Researchers measured KNO3 and found that its melting point is 607.4 K.

When VN1.00 (Fm-3m, B1 (NaCl)) is measured, the melting point is 2620 K.